Values from experiment

Experiments find that CaF2 has a unit cell of a = 5.4 Å.
Experiments find that C (Fd-3m, diamond, recovered after high-pressure laser heating, 298 K) has a unit cell of a = 3.567 Å.
Experiments find that GdCo3B2 (P6/mmm, 298 K) has a unit cell of a = 5.059 Å.
Experiments find that CaAg (CrB type (Bf)) has a unit cell of a = 4.08 Å, b = 11.48 Å, c = 4.65 Å.
Experiments find that LiAlSi2O6(H2O) (bikitaite, monoclinic angle is gamma) has a unit cell of a = 7.6 Å, b = 8.6 Å, c = 5 Å.
Experiments find that Ca2Ti2O6 (film, pyrochlore) has a unit cell of a = 9.9 Å.
Experiment gives MgTiO3 (E2_2 type (ilmenite)) a unit cell of a = 5.05 Å, c = 13.93 Å.
Experiments find that Sn2P2S6 (monoclinic, second modification) has a unit cell of b = 7.485 Å.
Experiment gives Ga9S8Br11 (monoclinic) a unit cell of a = 18.15 Å, b = 59.65 Å, c = 19.88 Å.
Experiments find that V2O5 (orthorhombic) has a unit cell of a = 11.51 Å, b = 3.565 Å, c = 4.372 Å.
Experiments find that GdCo2B2C (I4/mmm, LuNi2B2C type) has a unit cell of a = 3.548 Å.
Experiment gives KMnF4 (monoclinic, 298 K) a unit cell of c = 5.789 Å.
Experiments find that Mo2C (P63/mmc, 298 K) has a unit cell of a = 2.997 Å, c = 4.727 Å.
Experiment gives MnO2 (polianite) a unit cell of a = 4.44 Å.
Experiment gives B6Si (orthorhombic) a unit cell of a = 14.392 Å, b = 18.267 Å, c = 9.88 Å.
Experiment gives Al2S3 (P63mc, hexagonal) a unit cell of a = 6.436 Å, c = 17.87 Å.
Experiment gives Cu3Au (disordered) a unit cell of a = 3.753 Å.
Experiments find that BaFe18O27 (W-type hexagonal ferrite) has a unit cell of a = 5.88 Å, c = 32.84 Å.
Experiments find that (H3O)Al11O17 (P63/mmc, beta alumina, hydronium-exchanged beta alumina) has a unit cell of a = 5.596 Å, c = 22.7 Å.
Experiments find that KIO4 (I41/a, powder, scheelite, 303 K) has a unit cell of a = 5.731 Å, c = 12.605 Å.
Experiments find that Ca3Be2Si3O10(OH)2 (P42/n, aminoffite) has a unit cell of a = 9.865 Å, c = 9.93 Å.
Experiment gives In (face-centred tetragonal, 293 K) a unit cell of a = 4.598 Å, c = 4.947 Å.
Experiment gives Pb6(Te2O10)(CO3)Cl2(H2O) (thorneite, monoclinic) a unit cell of a = 21.305 Å, b = 11.059 Å, c = 7.564 Å.
Experiment gives ThIrAl (P-62m, Fe2P type, along c) a unit cell of c = 4.142 Å.